[experimental] Fe (Fm-3m, austenite (fcc), for C): activation energy of diffusion = 136 kJ/mol